Q: What longitudinal speed of sound has been measured for Al (along [111])?
A: 6520 m/s.